Experimental results

Researchers measured SiO2 (at 630 nm, r41, uniaxial crystal) and found that its Pockels coefficient is 0.2 pm/V.

Researchers measured KTa0.62Nb0.38O3 (at 546 nm, tetragonal ferroelectric (4mm), r33, unclamped; composition inferred from Curie point of 28 C, 295 K) and found that its Pockels coefficient is 1400 pm/V.